Measured properties

According to lab measurements, As2Se3 (amorphous, Tauc extrapolation, optical absorption, 298 K) has an optical gap of 1.76 eV. In the laboratory, BaTaO2N (powder, perovskite, diffuse reflectance) shows an optical gap of 1.8 eV. According to lab measurements, Ta2O5 (amorphous, film, ion-beam sputtered, as deposited, before hot isostatic pressing, spectrophotometry) has an optical gap of 4.09 eV. In the laboratory, RuSe2 (Pa-3, polycrystal, pyrite) shows an optical gap of 1.0 eV. According to lab measurements, CuGaSe2 (film, Cu-poor solar cell absorber, 21-23 at.% Cu, EQE edge fit) has an optical gap of 1.66 eV. According to lab measurements, ZnO (P63mc, film, wurtzite, direct, electrodeposited polycrystalline film, annealed, transmittance and reflectance) has an optical gap of 3.27 eV. According to lab measurements, RhAs2 (powder, diffuse reflectance, 298 K) has an optical gap of 1.15 eV. According to lab measurements, CdCr2S4 (Fd-3m, spinel, absorption edge) has an optical gap of 1.57 eV.